Reported measurements

In the laboratory, Fe2MnO4 (spinel, self-diffusion, in air, for Mn, 1593 K) shows a diffusion coefficient of 7.6e-09 cm²/s.
In the laboratory, Si (for Pt, 1429 K) shows a diffusion coefficient of 1e-06 cm²/s.
According to lab measurements, Fe2O3 (approximate preliminary value, about 1 atm O2, for S, 1473 K) has a diffusion coefficient of 2.1e-13 cm²/s.
In the laboratory, Au (chemical diffusion, initial 18.3 at% Fe, for Fe, 1026 K) shows a diffusion coefficient of 5.4e-10 cm²/s.
In the laboratory, GaAs (effective value at surface Zn concentration, concentration dependent, for Zn, 873 K) shows a diffusion coefficient of 1.6e-12 cm²/s.
In the laboratory, K0.4Na0.6AlSi3O8 (alkali feldspar, Na-K interdiffusion (exchange) coefficient, for K, along perpendicular to (001), 1173 K) shows a diffusion coefficient of 1e-13 cm²/s.
According to lab measurements, GaAs (under 0.75 atm As2, for As, 1323 K) has a diffusion coefficient of 1.5e-15 cm²/s.
According to lab measurements, Al (interdiffusion, 1.88 at.% Si initially, for Si, 783 K) has a diffusion coefficient of 2e-09 cm²/s.
In the laboratory, Si (for Al, 1573 K) shows a diffusion coefficient of 7.1e-11 cm²/s.
According to lab measurements, Nb (for Cu, 1829 K) has a diffusion coefficient of 3.71e-10 cm²/s.
In the laboratory, Si (for Li, 1500 K) shows a diffusion coefficient of 1.3e-05 cm²/s.
In the laboratory, Fe (for N, 973 K) shows a diffusion coefficient of 2.5e-07 cm²/s.